Measured properties

formula	diffusion prefactor D0 (experimental) [cm²/s]
Pb0.95Tl0.05 (for Pb, 480 to 596 K)	1.108
Al (for H, 623 to 873 K)	0.11
Fe (bcc, dilute limit, for H)	0.00042
Zn (P63/mmc, polycrystal, hcp, for Zn)	0.42